By experiment, one obtains for Ga2O3 (C2/m, 2.2e+18 carriers per cm³, β, n-type, Sn-doped, Hall) an electron mobility of 72 cm²/(V s).

Measurements on Si (film, 1e+16 carriers per cm³, n-type, 0.5 um (111) film on (111) spinel, Hall) yield an electron mobility of 200 cm²/(V s).

By experiment, one obtains for CdSnP2 (I-42d, chalcopyrite, n-type) an electron mobility of 2000 cm²/(V s).

Measurements on InP (film, 3.2e+14 carriers per cm³, undoped MOVPE epilayer, 77 K) yield an electron mobility of 181000 cm²/(V s).

Measurements on GaSe (hexagonal, Bridgman-grown) yield an electron mobility of 70 cm²/(V s).

Measurements on Cd2GeO4 (amorphous, film, 1e+20 carriers per cm³, degenerate n-type, Hall, 298 K) yield an electron mobility of 12 cm²/(V s).

Measurements on GaN (film, 2e+16 carriers per cm³, Hall, 300 K) yield an electron mobility of 900 cm²/(V s).

Measurements on Si (high-purity, lattice mobility, drift, 300 K) yield an electron mobility of 1400 cm²/(V s).

Measurements on PbTe (polycrystal, 1.2e+19 carriers per cm³, n-type, hot-pressed, Hall) yield an electron mobility of 221 cm²/(V s).

Measurements on CsPbBr3 yield an electron mobility of 11.61 cm²/(V s).

By experiment, one obtains for In0.53Ga0.47As (F-43m, zinc blende, 77 K) an electron mobility of 100000 cm²/(V s).

Measurements on TiO2 (tetragonal, in the basal plane, 300 K) yield an electron mobility of 0.2 cm²/(V s).